When Cd(NH3)6(ClO4)2 (Fm-3m, K2PtCl6 type) is measured, the unit cell is a = 11.59 Å.